Values from experiment

## Ca2MgSi2O7 (at 589 nm, åkermanite, along c)
Lab-measured results
refractive index: 1.639

## NaCa3(UO2)(CO3)3(SO4)F(H2O)10 (at 589 nm, schroeckingerite)
Lab-measured results
refractive index: 1.543